Measured properties

Task: give the experimental result for Sn (white, tetragonal).
Answer: density 7.287 g/cm³

Task: give the experimental result for Ti (metal wire or fibre).
Answer: density 4.5 g/cm³

Q: What density has been measured for TeI4 (288 K)?
A: 5.05 g/cm³.

Task: give the experimental result for Be3P2 (Mn2O3 type).
Answer: density 2.234 g/cm³

Task: give the experimental result for Na2B(OH)4Cl (P4/nmm, teepleite, from X-ray cell).
Answer: density 2.08 g/cm³

Q: What density has been measured for SiC (ceramic, hot-pressed, 773 K)?
A: 3.2 g/cm³.

Q: What density has been measured for TiO2 (P42/mnm, rutile, synthetic, Verneuil-grown)?
A: 4.25 g/cm³.

Task: give the experimental result for Ag (fcc).
Answer: density 10.43 g/cm³

Q: What density has been measured for Al (extrapolated to 0 K, 0 K)?
A: 2.733 g/cm³.

Task: give the experimental result for Mn3Si (β, phase stable above 600°).
Answer: density 6.6 g/cm³

Q: What density has been measured for Fe2La2S5 (Cmc21, directly measured density)?
A: 4.76 g/cm³.

Q: What density has been measured for U (P42nm, β, tetragonal, 973 K)?
A: 18.11 g/cm³.

Task: give the experimental result for FeSiO3 (ferrosilite (orthorhombic pyroxene), 298 K).
Answer: density 4.002 g/cm³

Task: give the experimental result for Na2S2O7.
Answer: density 2.7 g/cm³

Task: give the experimental result for FeSO4(H2O)7 (298 K).
Answer: density 1.89 g/cm³

Q: What density has been measured for ScB2 (P6/mmm, AlB2 type, calculated from lattice constants)?
A: 3.665 g/cm³.